Reported measurements

When SnO2 is measured, the band gap is 3.45 eV.